Experimental results

Bi0.78Ba0.22Fe0.74Zn0.02Ti0.24O3 (ceramic, perovskite, Mn-doped, poled, 298 K) by measurement -> piezoelectric coefficient d33 75 pC/N
K0.47Na0.47Li0.06Nb0.94Bi0.06O3 (ceramic, perovskite, pressureless sintered ceramic) by measurement -> piezoelectric coefficient d33 90 pC/N